compound, source, bond length [Å]
"Br (Cmce, A14 type, for Br-Br)", lab-measured, 2.27
"LaMnO3 (orthorhombically distorted perovskite, middle of three Jahn-Teller-split distances, for Mn-O)", lab-measured, 1.96
"SrN2 (I4/mmm, powder, CaC2 I type, for N-N)", lab-measured, 1.22
"Ge2Sb2Te5 (P-3m1, layered trigonal, across the van der Waals gap, for Te-Te)", lab-measured, 3.75
"Na(UO2)BO3 (Pbcm, orthorhombic, the two longer B-O distances, for B-O)", lab-measured, 1.387
"Nb (Im-3m, bcc (A2), for Nb-Nb, 293 K)", lab-measured, 2.859
"Ca(HSO4)2(H2SO4)2 (mean S-OH (protonated O) in H2SO4 groups, for S-O)", lab-measured, 1.522
"CoF2 (rutile type, four of the six M-X bonds, for Co-F)", lab-measured, 2.057
"MnTiO3 (R3c, LiNbO3 type (MnTiO3 II), shorter of two sets of three, for Mn-O)", lab-measured, 2.12
"ZrO2 (P21/c, baddeleyite, average Zr-O distance, for Zr-O)", lab-measured, 2.16
"Zr (P63/mmc, cph, for Zr-Zr, 298 K)", lab-measured, 3.18
"Dy4B4O11F2 (C2/c, shortest Dy-F, Dy1 site, for Dy-F, 293 K)", lab-measured, 2.423
"Mn0.33NbS2 (P6322, longer of two Nb-S distances, for Nb-S)", lab-measured, 2.508
"Hg2F2 (tetragonal, for Hg-F)", lab-measured, 2.14
"LaMnO3 (Pnma, orthorhombic perovskite, shortest of three Mn-O distances, for Mn-O, 300 K)", lab-measured, 1.9134
"Th(NO3)4(H2O)5 (water-nitrate bond with O...O 2.90 A, for O-H)", lab-measured, 0.95
"YbC2 (I4/mmm, CaC2 type, for C-C, 5 K)", lab-measured, 1.291
"C (four-coordinate structure, for C-C)", lab-measured, 1.54
EuIn2P2 (for In-In), lab-measured, 2.7608
"CsCrBr3 (α, short bonds, C3v model ignoring Jahn-Teller disorder, for Cr-Br)", lab-measured, 2.574
"Ga2O3 (R-3c, Al2O3 type (corundum), mean distance, six-coordinate metal, for Ga-O)", lab-measured, 2
"CrO2 (rutile type, the other two bonds of the octahedron, for Cr-O)", lab-measured, 1.891
"Rb (bcc, for Rb-Rb)", lab-measured, 4.84
"BaS5O6(H2O)2 (orthorhombic, terminal S-SO3 bonds, for S-S)", lab-measured, 2.14